In the laboratory, Cu (polycrystal, annealed electrolytic tough pitch copper, 293 to 373 K) shows a linear thermal expansion coefficient of 16.8 10⁻⁶/K.
In the laboratory, LaB6 (true coefficient, from linear fit in T over 273-973 K, 673 K) shows a linear thermal expansion coefficient of 6.89 10⁻⁶/K.
According to lab measurements, GaN (along c, 600 K) has a linear thermal expansion coefficient of 4.4 10⁻⁶/K.
According to lab measurements, Cr0.944Fe0.051Mn0.005 (Cr-5.5%Fe-0.5%Mn, 298 K) has a linear thermal expansion coefficient of 1 10⁻⁶/K.
In the laboratory, ZnS (polycrystal, hot-pressed, 70 K) shows a linear thermal expansion coefficient of 0.53 10⁻⁶/K.
In the laboratory, CaCO3 (aragonite, along c, 273 K) shows a linear thermal expansion coefficient of 33.25 10⁻⁶/K.
In the laboratory, WC (298 K) shows a linear thermal expansion coefficient of 5.2 10⁻⁶/K.
In the laboratory, ZrSiO4 (I41/amd, zircon, mean over range, 273 to 1273 K) shows a linear thermal expansion coefficient of 4.2 10⁻⁶/K.